How wide is the band gap in Cu2PbSiS4? It's approximately 1.69 eV.

It takes 1.12 eV to lift an electron across the band gap of silicon (Si).